Laboratory data

composition, source, density [g/cm³]
Na2Fe(CN)5(NO)(H2O)2 (orthorhombic), experimental, 1.7
BaAl2Si2O8 (monoclinic barium feldspar), experimental, 3.4